Reported measurements

Researchers measured Si (trap E40', apparent activation energy, for TiH complex) and found that its defect level below the conduction band is 0.07 eV. When Si (double donor, D+ to D2+, for Te) is measured, the defect level below the conduction band is 0.37 eV.